Reported measurements

According to lab measurements, BeK4P2 (R-3m, for Be-P) has a bond length of 1.98 Å.
According to lab measurements, PbCuSO4(OH)2 (equatorial Cu-O in elongated CuO6 octahedron, for Cu-O) has a bond length of 1.96 Å.
In the laboratory, NaNH4SeO4(H2O)2 (P212121, phase I, orthorhombic, shortest of four Se-O distances, for Se-O, 298 K) shows a bond length of 1.591 Å.
In the laboratory, Ni2P4O12 (C2/c, powder, mean M-O distance, second of two six-coordinated cation sites, for Ni-O) shows a bond length of 2.07 Å.
According to lab measurements, (BrF2)2GeF6 (monoclinic, terminal F in cation, for Br-F) has a bond length of 1.71 Å.
According to lab measurements, Cu3Se2 (Cu3Se2 type, tP10, Cu(2) site, shorter of two distances, for Cu-Se) has a bond length of 2.37 Å.
According to lab measurements, EuErCuTe3 (Cmcm, KZrCuS3 type, Er-Te2, longer of two distances, for Er-Te) has a bond length of 3.0423 Å.
According to lab measurements, Gd36Fe64 (amorphous, for Gd-Fe) has a bond length of 3.04 Å.
According to lab measurements, Ho31O27(BO3)3(BO4)6 (mean in BO4 tetrahedra, for B-O) has a bond length of 1.49 Å.
According to lab measurements, Au3Cu (cubic, ordered, for Au-Au) has a bond length of 2.81 Å.
According to lab measurements, Cs2CdCl4 (for Cd-Cl) has a bond length of 2.64 Å.
According to lab measurements, NaFeF3 (Cmcm, post-perovskite (CaIrO3 type), average over octahedron, for Fe-F) has a bond length of 2.073 Å.
According to lab measurements, BaSO4 (barite, average over the 12 M-O bonds of the polyhedron, for Ba-O) has a bond length of 2.951 Å.
In the laboratory, Al2SiO5 (kyanite, mean of six, octahedral Al(3) site, for Al-O) shows a bond length of 1.916 Å.
According to lab measurements, RuO2 (longer of two Ru-O distances, 4 neighbours, for Ru-O) has a bond length of 2.02 Å.
According to lab measurements, In(OH)3 (Im-3, skutterudite-type, for In-O) has a bond length of 2.163 Å.
According to lab measurements, SrWO4 (I41/a, scheelite, mean distance in tetrahedron, for W-O) has a bond length of 1.779 Å.
In the laboratory, V7O13 (mean in octahedron 2 (V3-V4), for V-O) shows a bond length of 1.959 Å.
In the laboratory, Sr (α, cF4, for Sr-Sr, 298 K) shows a bond length of 4.302 Å.
In the laboratory, Fe90Zr10 (amorphous, for Fe-Fe, 298 K) shows a bond length of 2.42 Å.
According to lab measurements, Mn3SnC (cubic, shorter bonds, 0.33 of distribution, for Mn-Sn, 298 K) has a bond length of 2.769 Å.
In the laboratory, CaCO3 (aragonite, mean over CO3 group, for C-O) shows a bond length of 1.282 Å.
In the laboratory, Na8Al6Si6O24Cl2 (sodalite, for Na-O) shows a bond length of 2.372 Å.
According to lab measurements, Pr0.36Ca0.64MnO3 (Pnma, polycrystal, orthorhombic, shortest of three Mn-O distances, for Mn-O) has a bond length of 1.892 Å.